Laboratory data

Mg0.845Fe0.152SiO3 (orthorhombic pyroxene, 298 K) by measurement -> elastic constant C55 76 GPa